Experimental results

[experimental] Tm: Young's modulus = 75.5 GPa
[experimental] AlN (ceramic, hot-pressed, fully dense, 298 K): Young's modulus = 315 GPa
[experimental] Zr (α): Young's modulus = 90 GPa
[experimental] (ZrO2)0.97(Y2O3)0.03 (ceramic, sintered engineering ceramic, bending, 298 K): Young's modulus = 205 GPa
[experimental] Zn (hexagonal, computed from single-crystal elastic constants, along c): Young's modulus = 35.4 GPa
[experimental] Si (derived from single-crystal elastic constants, along [100]): Young's modulus = 130.2 GPa
[experimental] Ni (tensile): Young's modulus = 207 GPa
[experimental] Si (Fd-3m, diamond, average over orientations): Young's modulus = 160 GPa
[experimental] Al2O3 (whisker, along its length): Young's modulus = 427 GPa
[experimental] ((Fe0.8Co0.2)0.75B0.2Si0.05)96Nb4 (amorphous): Young's modulus = 205 GPa
[experimental] TaC (preferred value): Young's modulus = 538 GPa
[experimental] TiC (ceramic, specific gravity 4.5, 293 K): Young's modulus = 345 GPa
[experimental] CaCO3 (in the basal plane): Young's modulus = 88.2 GPa
[experimental] Ir (cubic, 298 K): Young's modulus = 556.74 GPa
[experimental] Al2O3 (ceramic, about 5% porosity): Young's modulus = 365.5 GPa
[experimental] Ir (Fm-3m, fcc): Young's modulus = 530 GPa
[experimental] Mg (P63/mmc, hcp, in tension): Young's modulus = 42.7 GPa
[experimental] Zn (hcp): Young's modulus = 96.5 GPa
[experimental] Ni (polycrystal, hard, 293 K): Young's modulus = 219.3 GPa
[experimental] SiO2 (amorphous): Young's modulus = 69.58 GPa
[experimental] PbS (polycrystal, PECS sintered): Young's modulus = 68.95 GPa
[experimental] BN (ceramic, perpendicular to pressing direction, 2.08 g/cm3, contains 6% B2O3, 298 K): Young's modulus = 41 GPa
[experimental] Ta2O5 (film, ion-beam sputtered, 150 nm on fused silica, nanoindentation): Young's modulus = 116 GPa
[experimental] Ge: Young's modulus = 126 GPa